[measured] Mg2Al4Si5O18 (cordierite, along c, 298 to 1273 K): linear thermal expansion coefficient = -1.1 10⁻⁶/K